Reported measurements

compound & method & hyperfine field [kOe] \\
\hline
Ca2Fe2O5 (tetrahedral site, for Fe, 298 K) & experiment & 435 \\
Ti0.5Fe2.5O4 (Fd-3m, spinel, Fe2+-like, A and B sites, for Fe, 298 K) & experiment & 278 \\
Zn0.256Mn0.679Fe2.066O4 (Fd-3m, ceramic, spinel, octahedral B site, sextet B4; minor oxide additives, for Fe, 298 K) & experiment & 315.9 \\
MnP (first of two lines, for Mn, 82 K) & experiment & 136 \\
NiFe0.15Cr1.85O4 (polycrystal, spinel, octahedral B site, average field, for Ni) & experiment & 20 \\
Fe2O3 (maghemite (γ), for Fe, 295 K) & experiment & 500 \\
Fe3O4 (magnetite, A site Fe3+, for Fe, 82 K) & experiment & 511 \\
SrRuO3 (for Ru, 4.2 K) & experiment & 352 \\